formula & method & grain-boundary energy [J/m²] \\
\hline
Ni (fcc, twin boundary) & experiment & 0.043 \\
Fe (noncoherent twin boundary) & experiment & 0.705 \\
Sn (general grain boundary) & experiment & 0.16 \\
Ni (coherent twin boundary, 1273 K) & experiment & 0.04 \\
Ag (polycrystal, average boundary, total energy not free energy) & experiment & 0.79 \\
Ag (grain boundary) & experiment & 0.4 \\
Sn (strongly disoriented (high-angle) boundaries, 486 K) & experiment & 0.16 \\
Au & experiment & 0.38 \\